Measured properties

Cu4Fe5S8 (at 700 nm, haycockite, R1, polished section) was studied experimentally, and its reflectance equals 40 %.
As2S3 (amorphous, at 10000 nm) was studied experimentally, and its reflectance equals 17 %.
As measured, Fe (at 9000 nm, polished) is found to have a reflectance of 94 %.
Ir (at 9300 nm, polished, 15 degrees incidence, relative to silvered mirror, 298 K) was studied experimentally, and its reflectance equals 95.5 %.
As measured, FeS2 (Pnnm, at 580 nm, marcasite, R1, lower of two polarisations, polished section) is found to have a reflectance of 49.1 %.
As measured, Cu5FeS4 (Pbca, at 580 nm, bornite) is found to have a reflectance of 24.4 %.
SiO2 (at 1060 nm, mainly polished surfaces, 298 K) was studied experimentally, and its reflectance equals 4 %.
MnO(OH) (P21/c, at 1000 nm, manganite, mean over grains, unpolarised, polished section in air) was studied experimentally, and its reflectance equals 17.3 %.